Task: give the experimental result for Pt (298 K).
Answer: electron mean free path 12 nm